Experimental results

According to lab measurements, MgB4O5(OH)4(H2O)7 (P-1, hungchaoite, mean, for Mg-O) has a bond length of 2.08 Å. According to lab measurements, (NH4)2PO3F(H2O) (one of three inequivalent P-O bonds, for P-O) has a bond length of 1.501 Å.